Reported measurements

Si (migration energy of interstitial metal, for Pd) | experimental | activation energy of diffusion 0.22 eV